Experimental results

[lab-measured] AlSb (300 K): smallest direct gap = 2.22 eV